[measured] K (Im-3m, bcc, from zero-point energy of measured phonon spectrum, not from specific heat, 9 K): Debye temperature = 100 K